composition & method & ordered moment [μB] \\
\hline
Co3O4 (spinel, for Co) & experiment & 3.4 \\
CeAs (NaCl type, low temperature, for Ce) & experiment & 0.7 \\
Mn3O4 (I41/amd, hausmannite, octahedral B' site, for Mn, 29 K) & experiment & 3.17 \\
CePd2Si2 (I4/mmm, ThCr2Si2 type, approximate, for Ce, along [110]) & experiment & 0.7 \\
UPt3 (hcp, for U) & experiment & 0.02 \\
ZnNMn3 (cubic, triangular Γ5g phase, between 140 and 183 K, for Mn) & experiment & 1.21 \\
PbCrO3 (perovskite, for Cr) & experiment & 1.9 \\
NpIr2 (Fd-3m, cubic Laves phase (MgCu2 type), for Np) & experiment & 0.6 \\
HoCrO3 (Pnma, for Cr, 4.2 K) & experiment & 2.94 \\
YMnO3 (P63cm, hexagonal P6_3cm, approximate value, below Neel temperature, for Mn) & experiment & 3 \\
YNiO3 (P21/c, monoclinic perovskite, Ni4+ site of charge-disproportionated structure, for Ni) & experiment & 0.7 \\
USb (NaCl type, for U) & experiment & 2.8 \\